formula & method & quadrupole splitting [mm/s] \\
\hline
CaMg0.74Fe0.52Si1.74O6 (ferri-diopside, Fe3+ at the tetrahedral (Si) site; synthetic, small Fe2+ substitution for Mg, for Fe) & experiment & 1.49 \\